Experimental results

composition, source, bulk modulus [GPa]
Pd (cast), lab-measured, 176
WS2, lab-measured, 61
"MgGeO3 (powder, ilmenite structure, isothermal)", lab-measured, 195
"CaMgSi2O6 (pyroxene, isothermal, 300 K)", lab-measured, 111.8
"MgSiO3 (R-3, akimotoite, isothermal, from P-V-T fit)", lab-measured, 210
"SrTiO3 (perovskite, isotropic aggregate)", lab-measured, 174
"PbF2 (Fm-3m, fluorite, mean cation polyhedral modulus, equals crystal's by symmetry)", lab-measured, 61
"Cr (polycrystal, bcc)", lab-measured, 162